compound & method & longitudinal speed of sound [km/s] \\
\hline
Ho (293 K) & experiment & 3.089 \\
Er0.4Ho0.6Rh4B4 (polycrystal) & experiment & 6 \\
Al2SiO5 (Pnma, sillimanite, Voigt average of single-crystal stiffnesses) & experiment & 9.652 \\
H2O (P63/mmc, ice Ih, 223.15 K) & experiment & 3.98 \\
KMg3AlSi3O10(OH)2 (phlogopite, sample of density 2.82 g/cm3, along [110]) & experiment & 7.95 \\
Mg1.8544Fe0.1456SiO4 (olivine, along [100]) & experiment & 9.89 \\
MgSiO3 (orthorhombic perovskite, direction given as direction cosines to a, b, c, along [0.9960 0.0878 0.0160], 298 K) & experiment & 11.15 \\
CoSb3 (Im-3, skutterudite, 99.5% dense, 298 K) & experiment & 4.59 \\